{"formula": "VC", "source": "experimental", "Seebeck coefficient [μV/K]": 3.7}
{"formula": "Mn4B", "source": "experimental", "Seebeck coefficient [μV/K]": 10}
{"formula": "ZrC0.820", "source": "experimental", "Seebeck coefficient [μV/K]": -3.7}
{"formula": "Li (273 K)", "source": "experimental", "Seebeck coefficient [μV/K]": 12}
{"formula": "Mg2Si0.5Sn0.5 (polycrystal, 1.9e+20 carriers per cm³, n-type, Sb-doped, Mg excess, 298 K)", "source": "experimental", "Seebeck coefficient [μV/K]": -121}
{"formula": "Nb0.962Zr0.038 (polycrystal, high-purity wire, annealed at 1000 C, 80 K)", "source": "experimental", "Seebeck coefficient [μV/K]": 1.7}
{"formula": "Re (orientation average, 150 K)", "source": "experimental", "Seebeck coefficient [μV/K]": -2.2}
{"formula": "Ni3Al (Pm-3m, L1_2, smoothed values, 800 K)", "source": "experimental", "Seebeck coefficient [μV/K]": -4.3}
{"formula": "Bi2S3 (polycrystal, 3.5e+19 carriers per cm³, n-type, doped with 1.0 mol% PbBr2, 298 K)", "source": "experimental", "Seebeck coefficient [μV/K]": -204}
{"formula": "Pb0.98K0.02Te0.70Se0.25S0.05 (4.3e+19 carriers per cm³, p-type, carrier density at room temperature, nominal composition, possibly nanostructured, 750 K)", "source": "experimental", "Seebeck coefficient [μV/K]": 313}
{"formula": "Ni0.7Fe0.3 (electrodeposited interconnected nanowire network, 298 K)", "source": "experimental", "Seebeck coefficient [μV/K]": -40}
{"formula": "(Tl0.81Co0.2Sr1.99O3)(CoO2)1.79 (misfit layered, 298 K)", "source": "experimental", "Seebeck coefficient [μV/K]": 90}
{"formula": "Yb0.45Fe0.13Co3.87Sb12.2 (Im-3, 3e+21 carriers per cm³, filled skutterudite, n-type, 300 K)", "source": "experimental", "Seebeck coefficient [μV/K]": -74}
{"formula": "Mo (80 K)", "source": "experimental", "Seebeck coefficient [μV/K]": -0.2}
{"formula": "Ti2S3", "source": "experimental", "Seebeck coefficient [μV/K]": -17}
{"formula": "ZrB2", "source": "experimental", "Seebeck coefficient [μV/K]": 1.2}
{"formula": "Rh (253 K)", "source": "experimental", "Seebeck coefficient [μV/K]": 1.7}
{"formula": "Na0.5CoO2 (approximate value, 300 K)", "source": "experimental", "Seebeck coefficient [μV/K]": 100}
{"formula": "Ag2Te (2.3e+17 carriers per cm³, β, n-type, analysed composition Ag1.98Te0.91, 298 K)", "source": "experimental", "Seebeck coefficient [μV/K]": -164}
{"formula": "Cu0.83Pd0.17 (disordered, 298 K)", "source": "experimental", "Seebeck coefficient [μV/K]": 1}
{"formula": "TiS2 (P-3m1, 2.8e+20 carriers per cm³, CdI2 type, n-type, near-stoichiometric, in the basal plane, 300 K)", "source": "experimental", "Seebeck coefficient [μV/K]": -251}
{"formula": "Sb (rhombohedral, along c, 300 K)", "source": "experimental", "Seebeck coefficient [μV/K]": 27}